Values from experiment

By experiment, one obtains for Pt0.826Rh0.174 (nominal Pt-10 wt% Rh) a melting point of 1853 °C.
Measurements on K3Tb(SO4)3 (incongruent) yield a melting point of 920 °C.
By experiment, one obtains for NHF2 (solid, triple point) a melting point of -124 °C.
By experiment, one obtains for Ag0.943Au0.057 (solidus) a melting point of 965 °C.
By experiment, one obtains for KClO4 a melting point of 590 °C.
Measurements on Ba2Zn7F18 (incongruent) yield a melting point of 780 °C.
Measurements on Mg5Tl2 (congruent) yield a melting point of 413 °C.
By experiment, one obtains for CdIn2Te4 (incongruent (peritectic)) a melting point of 785 °C.
Measurements on Zn3Sb2 (orthorhombic) yield a melting point of 570 °C.
Measurements on Al3Sc (Pm-3m, L1_2, incongruent, peritectic formation temperature) yield a melting point of 1320 °C.
By experiment, one obtains for Be17Nb2 (rhombohedral) a melting point of 1800 °C.
Measurements on TiP (incongruent) yield a melting point of 1990 °C.
By experiment, one obtains for ErBr3 (under argon) a melting point of 923 °C.
Measurements on Te (α) yield a melting point of 450 °C.
Measurements on CoAs3 (Im-3, skutterudite) yield a melting point of 960 °C.
Measurements on ScB12 (congruent, from assessed provisional phase diagram) yield a melting point of 2040 °C.
By experiment, one obtains for Nb4Si (incongruent (peritectic formation suggested)) a melting point of 1930 °C.
By experiment, one obtains for CuInTe2 (grown with slight In excess) a melting point of 788 °C.
Measurements on POBr3 yield a melting point of 55 °C.
By experiment, one obtains for Ag (oxygen-free) a melting point of 961.93 °C.
By experiment, one obtains for Cr0.88Mo0.12 (solid solution, melting-point minimum) a melting point of 1860 °C.
Measurements on Tl2SnTe3 (orthorhombic, incongruent) yield a melting point of 370 °C.
Measurements on Na2In2GeSe6 (monoclinic, congruent) yield a melting point of 671 °C.
Measurements on P4O10 (O-form, orthorhombic) yield a melting point of 562 °C.
Measurements on Fe2O3 yield a melting point of 1576 °C.
Measurements on MnS (α, sintered corundum crucible, in Ar-annealed sample) yield a melting point of 1590 °C.
Measurements on N4S4F4 yield a melting point of 153 °C.
Measurements on CoBr2 yield a melting point of 678 °C.
By experiment, one obtains for Re (P63/mmc, hexagonal close-packed) a melting point of 3180 °C.
Measurements on K2CrCl4 yield a melting point of 481 °C.
Measurements on Te yield a melting point of 452.5 °C.
Measurements on BaSO4 (orthorhombic) yield a melting point of 1580 °C.